{"formula": "GaN (ion sputtered and annealed surface, with Au)", "source": "lab-measured", "Schottky barrier for electrons [eV]": 1.32}
{"formula": "GaP (n-type, with Au, 300 K)", "source": "lab-measured", "Schottky barrier for electrons [eV]": 1.3}
{"formula": "GaAs (n-type Si-doped, sputtered W contact annealed at 390 C, ideality 1.09, with W, 298 K)", "source": "lab-measured", "Schottky barrier for electrons [eV]": 0.71}
{"formula": "GaAs ((100) face, n-type, clean surface, with Sb)", "source": "lab-measured", "Schottky barrier for electrons [eV]": 0.74}
{"formula": "GaAs ((100) face, n-type, clean surface, with Cu)", "source": "lab-measured", "Schottky barrier for electrons [eV]": 0.85}
{"formula": "GaAs (with Ti, 300 K)", "source": "lab-measured", "Schottky barrier for electrons [eV]": 0.82}
{"formula": "ZnO ((000-1) face, O-polar, ideality factor 1.1, with Au)", "source": "lab-measured", "Schottky barrier for electrons [eV]": 0.69}
{"formula": "SiC (4H, n-type, C-face, with Ti)", "source": "lab-measured", "Schottky barrier for electrons [eV]": 1.25}
{"formula": "Si (with HfSi)", "source": "lab-measured", "Schottky barrier for electrons [eV]": 0.53}
{"formula": "SiC (P63mc, (0001) face, 4H, n-type, ideality 1.05, with Ni)", "source": "lab-measured", "Schottky barrier for electrons [eV]": 1.59}
{"formula": "Ga2O3 (β, with Au)", "source": "lab-measured", "Schottky barrier for electrons [eV]": 1.38}
{"formula": "SiC (P63mc, (0001) face, 4H, n-type, Si face, with Au, 300 K)", "source": "lab-measured", "Schottky barrier for electrons [eV]": 1.73}
{"formula": "CdSe (with Au, 300 K)", "source": "lab-measured", "Schottky barrier for electrons [eV]": 0.49}
{"formula": "SiC (P63mc, (0001) face, 6H, n-type epitaxial, oxidation and HF etch treated surface, with Ti, 298 K)", "source": "lab-measured", "Schottky barrier for electrons [eV]": 0.5}
{"formula": "CdTe (vacuum cleaved, with Pt, 300 K)", "source": "lab-measured", "Schottky barrier for electrons [eV]": 0.76}
{"formula": "AlAs (n-type, with Pt, 300 K)", "source": "lab-measured", "Schottky barrier for electrons [eV]": 1}
{"formula": "GaAs (film, (001) face, 2e+17 carriers per cm³, n-type, (4x6) Ga-rich surface, 4x6 interfacial superstructure, with Al)", "source": "lab-measured", "Schottky barrier for electrons [eV]": 0.82}
{"formula": "Si (lightly doped n-type, with Fe)", "source": "lab-measured", "Schottky barrier for electrons [eV]": 0.64}
{"formula": "SiO2 (amorphous, film, thermal oxide on (100) Si, with Au)", "source": "lab-measured", "Schottky barrier for electrons [eV]": 4.1}
{"formula": "Si (n-type Si, with CoSi)", "source": "lab-measured", "Schottky barrier for electrons [eV]": 0.65}
{"formula": "GaN (n-type, Ni/Au stack, ideality factor 1.05, with Ni)", "source": "lab-measured", "Schottky barrier for electrons [eV]": 0.97}
{"formula": "InSb (n-type, with Au, 300 K)", "source": "lab-measured", "Schottky barrier for electrons [eV]": 0.18}
{"formula": "Si ((111) face, type A orientation of epitaxial NiSi2, with NiSi2)", "source": "lab-measured", "Schottky barrier for electrons [eV]": 0.64}
{"formula": "GaAs (film, (001) face, 2e+17 carriers per cm³, n-type, (2x4) As-rich surface, 1x4 interfacial superstructure, with Sb)", "source": "lab-measured", "Schottky barrier for electrons [eV]": 0.71}